The conduction band of Hg3Se2Br2 lies around 2.22 eV above its valence band.

Hg2GeSe4 possesses a band gap of approximately 1.17 eV.

KHg is a metallic conductor, and has no band gap.

Li2HgGeSe4 exhibits a band gap of around 2.27 eV.

BaHg has no band gap: it is a metal.

KHgSbSe3 exhibits a band gap of 1.85 eV.

The accepted value for the band gap of Hg3S2I2 is 2.25 eV.

KHgC4 is metallic, so its band gap is 0 eV.

The accepted value for the band gap of Hg3Se2Cl2 is around 3.2 eV.

How wide is the band gap in Rb2Hg6S7? It's about 1.55 eV.